Laboratory data

Experiments find that Ni (approximate) has a vacancy formation energy of 160 kJ/mol.
Experiments find that Al (for Al) has a vacancy formation energy of 68 kJ/mol.
Experiments find that Al has a vacancy formation energy of 64 kJ/mol.
Experiment gives Ag a vacancy formation energy of 101 kJ/mol.